Q: What bond length has been measured for Tl2Ba2CaCu2O8 (I4/mmm, tetragonal Tl-2212, for Ca-O, 298 K)?
A: 2.5 Å.

Task: give the experimental result for AlP (for Al-P, 300 K).
Answer: bond length 2.4 Å

Task: give the experimental result for (NH4)2Cu(SO4)2(H2O)6 (shortest of three Cu-O pairs in distorted octahedron, for Cu-O).
Answer: bond length 2 Å

Task: give the experimental result for La0.95Ba0.05MnO3 (Pnma, orthorhombic perovskite, Pnma, long Mn-O(II) bond of distorted octahedron, for Mn-O, 4.2 K).
Answer: bond length 2.1 Å

Q: What bond length has been measured for K2NaSb3O9 (Pn-3, cubic KSbO3 type, for Na-O)?
A: 2.5 Å.

Task: give the experimental result for Y3Fe5O12 (Ia-3d, garnet, shorter of two Y-O distances, for Y-O).
Answer: bond length 2.4 Å

Task: give the experimental result for Nd (α, La type, for Nd-Nd, 298 K).
Answer: bond length 3.6 Å

Task: give the experimental result for BaN2 (within the N2 2- ion, for N-N).
Answer: bond length 1.2 Å

Q: What bond length has been measured for SrCu1.75P2 (I4/mmm, ThCr2Si2 type, for P-P)?
A: 2.3 Å.

Task: give the experimental result for CaSn(BO3)2 (R-3, nordenskioldite, dolomite type, for Ca-O).
Answer: bond length 2.4 Å

Q: What bond length has been measured for Lu (for Lu-Lu)?
A: 3.4 Å.

Q: What bond length has been measured for Zn3Cl6(H2O)4 (Pbca, shortest, octahedral Zn(1) site to water, for Zn-O)?
A: 2 Å.

Task: give the experimental result for Ar (Fm-3m, A1, for Ar-Ar, 40 K).
Answer: bond length 3.8 Å

Q: What bond length has been measured for Ir (Fm-3m, fcc, for Ir-Ir, 298 K)?
A: 2.7 Å.

Q: What bond length has been measured for Na0.76K0.04Ba0.2Nb0.72Sb0.08Ti0.2O3 (ceramic, cubic, for Nb-O)?
A: 2 Å.

Q: What bond length has been measured for Zn(HSO4)2(H2SO4)2 (mean S-O (not S-OH) in H2SO4 groups, for S-O)?
A: 1.4 Å.

Task: give the experimental result for BN (hexagonal, graphite type, for B-N).
Answer: bond length 1.4 Å

Task: give the experimental result for NaNH4SeO4(H2O)2 (II, Se(I)-O4, for Se-O, 148 K).
Answer: bond length 1.6 Å

Q: What bond length has been measured for KSb (longer of two bonds in zig-zag Sb chain, for Sb-Sb)?
A: 2.9 Å.

Q: What bond length has been measured for NaAlSi3O8 (high albite, mean over T2O tetrahedron, disordered Si/Al, for (Si,Al)-O)?
A: 1.6 Å.

Q: What bond length has been measured for CuSmO2 (R-3m, delafossite, for Cu-O)?
A: 1.9 Å.

Q: What bond length has been measured for Pu2S3 (I-43d, Th3P4 type, for Pu-S)?
A: 2.9 Å.

Task: give the experimental result for GaSb (zinc blende, for Ga-Sb).
Answer: bond length 2.6 Å

Task: give the experimental result for C (graphite, for C-C, in the basal plane).
Answer: bond length 1.4 Å